{"formula": "Se (hexagonal, 323 K)", "source": "measured", "heat capacity [J/(mol K)]": 26.4}
{"formula": "K (listed as c_v, 293 K)", "source": "measured", "heat capacity [J/(mol K)]": 29}
{"formula": "Na4V2O7 (298 K)", "source": "measured", "heat capacity [J/(mol K)]": 272.49}
{"formula": "Pt (mean over 0-100 °C, 273 to 373 K)", "source": "measured", "heat capacity [J/(mol K)]": 25.4}
{"formula": "Ag (298 K)", "source": "measured", "heat capacity [J/(mol K)]": 27.2}
{"formula": "KHF2 (298 K)", "source": "measured", "heat capacity [J/(mol K)]": 76.86}
{"formula": "PbO (yellow, 298 K)", "source": "measured", "heat capacity [J/(mol K)]": 46}
{"formula": "Na (Im-3m, bcc, 293.15 K)", "source": "measured", "heat capacity [J/(mol K)]": 28.219}